Q: What ordered moment has been measured for TmNi2Si2 (for Tm)?
A: 5.6 μB.

Q: What ordered moment has been measured for NiMn (P4/mmm, CuAu type, for Mn, 0 K)?
A: 3.8 μB.

Task: give the experimental result for Ni2MnGa (tetragonal martensite, extrapolated to 0 K, for Ni, 0 K).
Answer: ordered moment 0.36 μB

Task: give the experimental result for UO2 (Fm-3m, CaF2 type, for U).
Answer: ordered moment 1.8 μB

Q: What ordered moment has been measured for V2O3 (monoclinic, low-temperature antiferromagnetic phase, approximate, for V)?
A: 1.2 μB.

Task: give the experimental result for ErMn2 (P63/mmc, C14, for Er).
Answer: ordered moment 7.72 μB

Task: give the experimental result for UAs (type I antiferromagnetic structure, for U, 78 K).
Answer: ordered moment 1.93 μB

Task: give the experimental result for Cr2O3 (R-3c, corundum, for Cr).
Answer: ordered moment 2.8 μB

Task: give the experimental result for La0.6Sr0.4FeO2.830 (powder, quenched from 1300 C, for Fe, 10 K).
Answer: ordered moment 3.55 μB

Task: give the experimental result for Fe2.75Cr0.25Al0.5Si0.5 (Fm-3m, powder, DO3, Fe on B sites, nominal composition, for Fe, 10 K).
Answer: ordered moment 2.34 μB

Q: What ordered moment has been measured for UNiGa (P-62m, ZrNiAl type, for U, along c)?
A: 1.4 μB.

Q: What ordered moment has been measured for UPd2Al3 (below Neel temperature, for U)?
A: 0.85 μB.

Q: What ordered moment has been measured for Mn3ZnC (tetragonal (c/a < 1), Mn(I,II) face sites, spiral phase below 233 K, for Mn)?
A: 2.7 μB.

Q: What ordered moment has been measured for NdRh2Ge2 (for Nd)?
A: 3.02 μB.

Q: What ordered moment has been measured for Eu (Im-3m, polycrystal, bcc, helical model, possible impurity influence, for Eu)?
A: 5.9 μB.

Task: give the experimental result for Mn3B4 (Immm, orthorhombic, Mn II site, for Mn, 4.2 K).
Answer: ordered moment 0.44 μB

Task: give the experimental result for KFeCl3 (Pnma, for Fe, 4.2 K).
Answer: ordered moment 4.1 μB

Task: give the experimental result for NdFe2Si2 (for Nd).
Answer: ordered moment 3.1 μB

Task: give the experimental result for YCo2Fe2B (6i site, for Fe, 300 K).
Answer: ordered moment 1.3 μB

Q: What ordered moment has been measured for U(Pt0.95Pd0.05)3 (antiferromagnetic ordered moment, for U)?
A: 0.6 μB.

Task: give the experimental result for Lu2Fe14B (16k2 site, for Fe, 77 K).
Answer: ordered moment 2.4 μB

Task: give the experimental result for ErVO3 (distorted perovskite, for Er, 4.2 K).
Answer: ordered moment 4.2 μB

Q: What ordered moment has been measured for Fe2GeS4 (Fe II site, for Fe, 4.2 K)?
A: 3.6 μB.

Task: give the experimental result for Mn (I-43m, α (A12), 8c site, for Mn).
Answer: ordered moment 1.8 μB

Task: give the experimental result for MnTiO3 (for Mn).
Answer: ordered moment 4.6 μB

Task: give the experimental result for Mn2Hg5 (P4/mbm, tetragonal, for Mn, 4.2 K).
Answer: ordered moment 4.5 μB

Q: What ordered moment has been measured for Fe3Si (Mn3Si type, other of two inequivalent Fe sites, for Fe)?
A: 1.2 μB.

Task: give the experimental result for Ce (average atomic moment, for Ce).
Answer: ordered moment 0.62 μB

Q: What ordered moment has been measured for Fe2SiO4 (Pnma, fayalite, M2 site, for Fe, 50 K)?
A: 3.38 μB.

Task: give the experimental result for HoCoSn (for Ho, 4.2 K).
Answer: ordered moment 5.1 μB

Q: What ordered moment has been measured for Tb (ferromagnetic phase, for Tb, in the basal plane)?
A: 9 μB.

Task: give the experimental result for Pr2Fe14B (16k1 site, for Fe, 77 K).
Answer: ordered moment 2.6 μB